PRhTa has a band gap of 0 eV. It is a metal. For dirhodium phosphide (Rh₂P), the band gap is zero. For ytterbium rhodium silicide (YbRh₂Si₂), the band gap is zero. La₃Rh₄Pb₁₃ is a metallic conductor, and has no band gap. Another example is RhAsSb, with a band gap of 0.4 eV. RhZr is metallic, so its band gap is 0 eV.